| compound | refractive index, measured |
|---|---|
| ZnS (P63mc, at 5000 nm, wurtzite, in the basal plane) | 2.25 |
| Ge (at 248 nm) | 1.39 |
| BaTiO3 (film, at 400 nm, tetragonal perovskite, Zn-doped, Zn:Ti 6 mol%, sol-gel on Si, 298 K) | 1.98 |
| PbWO4 (at 589 nm, stolzite, along c) | 2.19 |
| Pb3MgNb2O9 (perovskite) | 2.56 |
| Li3N (at 589 nm) | 2.12 |
| Na2GeO3 (at 589 nm) | 1.59 |
| NaAlSi2O6 (at 589 nm, jadeite, least principal value) | 1.658 |
| ZnSiF6(H2O)6 (hexagonal) | 1.3824 |
| MnCl2 (white light, in the basal plane) | 1.708 |
| Sr0.75Ba0.25Nb2O6 (at 633 nm, 4mm, in the basal plane) | 2.3117 |
| CsH2AsO4 (at 633 nm, tetragonal, in the basal plane) | 1.572 |
| PbO (at 671 nm, least principal value) | 2.535 |
| Ge (film, at 10000 nm) | 4.25 |
| Pb3(CO3)2(OH)2 (powder, pigment, average index) | 2 |
| Na3Ca2(CO3)3F (at 589 nm, greatest principal value) | 1.569 |
| Mg(OH)2 (P-3m1, at 589 nm, brucite, along c) | 1.58 |
| NH4NO3 (Pnma, at 589 nm, orthorhombic, stable 32 to 84 C, middle principal value) | 1.543 |
| PbFCl (at 589 nm, least principal value) | 2.006 |
| Na4Zr2(SiO4)3 (at 589 nm, middle principal value) | 1.715 |
| ZnS (film, at 700 nm, evaporated layer) | 2.33 |
| As2O3 (at 589 nm, claudetite, along b) | 1.87 |
| Fe2TeO6(H2O)3 (at 589 nm, cuzticite, along c) | 2.05 |
| KDy(SO4)2(H2O) (P21/c, at 591 nm, middle principal value, 298 K) | 1.575 |
| RbV(SO4)2(H2O)12 (cubic alum, red light) | 1.4689 |
| AlPO4(H2O)2 (at 589 nm, variscite, mean index) | 1.58 |
| AlAsO4 (at 589 nm, alarsite, in the basal plane) | 1.596 |
| AgNO3 (Pbca, at 589 nm, orthorhombic, greatest principal value) | 1.788 |
| SrCr2O7(H2O)3 (at 589 nm, monoclinic, greatest principal value) | 1.812 |
| CdS (at 3000 nm) | 2.273 |
| MgO (film, approximate, at midpoint of transparency range) | 1.72 |
| ZnSO4(H2O)7 (at 486 nm, greatest principal value) | 1.4897 |